{"formula": "Ba4Nd8.333DyTi18O54 (ceramic, at microwave frequencies)", "source": "experimental", "static permittivity": 78.6}
{"formula": "Si (Fd-3m, diamond, 300 K)", "source": "experimental", "static permittivity": 11.8}
{"formula": "La2O3", "source": "experimental", "static permittivity": 25}
{"formula": "MgAl2O4 (Fd-3m, ceramic, spinel, at microwave frequencies, sintered at 1450 C for 4 h)", "source": "experimental", "static permittivity": 8.5}